Laboratory data

As measured, LiIO3 (approximate one-photon absorption edge) is found to have an optical gap of 4.0 eV.
MoSe2 (film, polycrystalline, electrosynthesised) was studied experimentally, and its optical gap equals 1.17 eV.
As measured, As40Se60 (amorphous) is found to have an optical gap of 1.77 eV.
SnO2 (film, F-doped, spray pyrolysis at 300 °C, 25 min deposition, optical transmittance) was studied experimentally, and its optical gap equals 3.6 eV.
As measured, Si (amorphous, film, hydrogenated a-Si, glow-discharge grown at 180 C, optical reflection and transmission) is found to have an optical gap of 1.71 eV.
As measured, AlSb (300 K) is found to have an optical gap of 1.5 eV.
AgGaGe4Se10 (photon energy at absorption coefficient 300 cm-1, optical absorption edge, 100 K) was studied experimentally, and its optical gap equals 2.4 eV.
As measured, AgBiS2 (film, schapbachite, cubic, direct forbidden, annealed at 300 C, optical absorption) is found to have an optical gap of 0.96 eV.